Measured properties

Researchers measured Si ((100) face, in plane of (100) substrate) and found that its Young's modulus is 130 GPa.
Researchers measured Cu (fcc, derived from single-crystal elastic constants, along [331]) and found that its Young's modulus is 143.6 GPa.
Researchers measured TiB2 (approximate value, 1273 K) and found that its Young's modulus is 510 GPa.
Researchers measured Si and found that its Young's modulus is 152 GPa.